Laboratory data

Measurements on V4AlC2.69 (MAX phase) yield a unit cell of a = 2.93 Å, c = 22.71 Å. Measurements on Zr(HPO4)2(H2O) (α, P21/n setting) yield a unit cell of a = 9.06 Å, b = 5.297 Å, c = 15.414 Å. Measurements on FeNb2O6 (columbite) yield a unit cell of a = 14.275 Å, b = 5.73 Å, c = 5.05 Å. By experiment, one obtains for ZnGeP2 a unit cell of a = 5.46 Å. By experiment, one obtains for BaLaGaO4 (beta-K2SO4 related) a unit cell of a = 10.044 Å, b = 7.271 Å, c = 5.912 Å. By experiment, one obtains for Bi2S3 (Sb2S3 type) a unit cell of a = 11.305 Å, b = 3.981 Å. By experiment, one obtains for Hg0.8Cr0.2Ba2CuO4.1 (powder, 1201) a unit cell of a = 3.926 Å, c = 9.306 Å. Measurements on (Cs6Br)2Cs5(Ga15Ge9Se48) yield a unit cell of a = 14.381 Å, c = 27.934 Å. Measurements on TaS2 (P63/mmc, 2H) yield a unit cell of a = 3.31 Å, c = 12.07 Å. Measurements on Sm2SrAl2O7 (I4/mmm, Ruddlesden-Popper n=2) yield a unit cell of a = 3.716 Å, c = 19.876 Å. Measurements on Sb2FeO4 (tetragonal) yield a unit cell of a = 8.609 Å, c = 5.917 Å. Measurements on FeUO4 (powder) yield a unit cell of a = 4.883 Å, b = 5.099 Å, c = 11.879 Å.